Experimental results

Al (>99.5% pure) | lab-measured | Poisson's ratio 0.33
UN (Fm-3m, rock salt) | lab-measured | Poisson's ratio 0.24